Reported measurements

When LiTaO3 (n0) is measured, the refractive index is 2.176.
Researchers measured SiC (P63mc, at 589 nm, moissanite, hexagonal, Z = 6, in the basal plane) and found that its refractive index is 2.654.
Researchers measured SiC (P63mc, at 500 nm, 6H, along c, 298 K) and found that its refractive index is 2.732.
When Mg2B12O20(H2O)15 (R-3c, at 589 nm, macallisterite, along c) is measured, the refractive index is 1.459.
When KAlSi3O8 (orthoclase, average) is measured, the refractive index is 1.525.
When Bi12GeO20 (at 510 nm) is measured, the refractive index is 2.55.
When Mg4(Si2O5)3(OH)2(H2O)6 (at 589 nm, sepiolite, anisotropic crystal) is measured, the refractive index is 1.52.
When ZnSO4(H2O)7 (at 486 nm, least principal value) is measured, the refractive index is 1.462.
When Al2SiO5 (P-1, at 589 nm, kyanite, greatest principal value) is measured, the refractive index is 1.728.
When LiNbO3 (R3c, at 1200 nm, along c, 298 K) is measured, the refractive index is 2.1481.
Researchers measured NH4NO3 (Pmmn, at 668 nm, orthorhombic, stable -18 to 32 C, middle principal value) and found that its refractive index is 1.605.
Researchers measured ZnO (at 525 nm, approximate, for 500-550 nm) and found that its refractive index is 2.1.
When Y3Al5O12 (at 1064 nm, Nd3+ doped) is measured, the refractive index is 1.823.
When GaAs (at 563.4 nm, 298 K) is measured, the refractive index is 4.013.
When ZnMn2O4 (at 589 nm, hetaerolite, along c) is measured, the refractive index is 2.1.
When MgSO4(H2O)5 (at 589 nm, pentahydrite, least principal value) is measured, the refractive index is 1.482.